Reported measurements

- Al (for Li): activation energy of diffusion (measured) 138 kJ/mol
- Pd (alpha-phase Pd-H, for H): activation energy of diffusion (measured) 22.19 kJ/mol
- Fe3O4 (for Fe, 1043 to 1473 K): activation energy of diffusion (measured) 225.7 kJ/mol
- Ge (for Ag, 900 to 1200 K): activation energy of diffusion (measured) 96.5 kJ/mol
- Cu (polycrystal, for Hg): activation energy of diffusion (measured) 184 kJ/mol
- Au (for Pt, 973 to 1273 K): activation energy of diffusion (measured) 201 kJ/mol
- Nb (bcc, monovacancy term of two-exponential fit, for Nb): activation energy of diffusion (measured) 349 kJ/mol
- Fe (for Mo, 1023 to 1148 K): activation energy of diffusion (measured) 305.6 kJ/mol
- Ni (fcc, for H): activation energy of diffusion (measured) 40 kJ/mol
- Al0.8483Zn0.1517 (polycrystal, for Zn, 585 to 782 K): activation energy of diffusion (measured) 113.17 kJ/mol
- Zn (hcp, for Zn, 513 to 691 K): activation energy of diffusion (measured) 91.6 kJ/mol
- Fe0.8Mn0.2 (chemical interdiffusion coefficient, for Mn, 1123 to 1573 K): activation energy of diffusion (measured) 262.1 kJ/mol
- V (low hydrogen concentration, for D): activation energy of diffusion (measured) 7 kJ/mol
- Au (Fm-3m, fcc, for Au): activation energy of diffusion (measured) 176.7 kJ/mol
- Fe0.879Si0.121 (polycrystal, for Fe, 1073 to 1373 K): activation energy of diffusion (measured) 213 kJ/mol
- Fe (α, paramagnetic range, for Fe): activation energy of diffusion (measured) 239 kJ/mol